Reported measurements

compound & method & formation enthalpy [kcal/mol] \\
\hline
Li2O & experiment & -142 \\
Al2O3 (approximate value) & experiment & -400 \\
ZnSO4 (291 K) & experiment & -233 \\
WO3 & experiment & -201 \\
NaAlSi2O6(H2O) (analcime, 298 K) & experiment & -786 \\
CaSiO3 (298 K) & experiment & -379 \\
UOF(OH)(H2O)0.5 (298 K) & experiment & -368 \\
AgI (hexagonal) & experiment & -15 \\
Zr5Si3 (298 K) & experiment & -138 \\
K4Fe(CN)6 & experiment & -137 \\
H3BO3 (crystalline, 298.16 K) & experiment & -260 \\
BaO & experiment & -126 \\
FeBr2 & experiment & -60 \\
UOBr3 (298 K) & experiment & -236 \\
ZrC (298 K) & experiment & -48 \\
PuC0.878 (298 K) & experiment & -11 \\
BeSO4 (298 K) & experiment & -281 \\
U3O8 (298 K) & experiment & -854 \\
PCl5 (relative to white phosphorus) & experiment & -106 \\
PbSeO4 (298 K) & experiment & -148 \\
KBr (relative to gaseous bromine, 298 K) & experiment & -98 \\
KCNS & experiment & -50 \\
PbI2 (CdI2 type, 298 K) & experiment & -42 \\
UAl4 & experiment & -31 \\
B2S3 (298 K) & experiment & -60 \\
BN (α, 298 K) & experiment & -61 \\
HgSe (298 K) & experiment & -10 \\
BaO (298 K) & experiment & -134 \\
Sr2UO5 (298 K) & experiment & -617 \\
Sr(OH)2 & experiment & -217 \\
CsF (Fm-3m, rock salt) & experiment & -127 \\
UN0.965 (298 K) & experiment & -72 \\